Measured properties

- CdGeAs2: melting point (experimental) 943 K
- Co0.635Nb0.365 (P63/mmc, C14 Laves, incongruent, peritectic): melting point (experimental) 1697 K
- HgSe (F-43m, sphalerite): melting point (experimental) 1070 K
- Eu (Im-3m, β, bcc): melting point (experimental) 1096 K
- LiOH: melting point (experimental) 735 K
- Er (hP): melting point (experimental) 1795 K
- As2O3 (P21/c, claudetite): melting point (experimental) 586 K
- Al72Pd20Mn8 (icosahedral quasicrystal): melting point (experimental) 1140 K
- MnO (cubic): melting point (experimental) 2048 K
- Cu2CdSnSe4: melting point (experimental) 1054 K
- PI3 (hexagonal): melting point (experimental) 334.2 K
- CO (solid, triple point): melting point (experimental) 68.13 K
- O2 (solid, triple point): melting point (experimental) 54.36 K
- Hg2Br2: melting point (experimental) 680.15 K
- Na (freezing point, IPTS-68 scale): melting point (experimental) 370.97 K
- CoO (Fm-3m, rock-salt): melting point (experimental) 2083 K
- PbF2 (cubic): melting point (experimental) 1099 K
- Pr (Im-3m, β, bcc): melting point (experimental) 1204 K
- Zn (ITS-90 fixed point): melting point (experimental) 692.68 K
- Cu6Gd (incongruent): melting point (experimental) 1138 K
- Se2O5 (melts with violent decomposition): melting point (experimental) 497 K
- Cl2 (tetragonal): melting point (experimental) 172.12 K
- Pt (commercial purity): melting point (experimental) 2041 K
- MoBe2: melting point (experimental) 2113 K